Reported measurements

In the laboratory, Sb (295 K) shows an elastic constant C44 of 39.3 GPa.